RbTiOAsO4 (at 587.56 nm, middle principal value, 293 K) by measurement -> refractive index 1.8456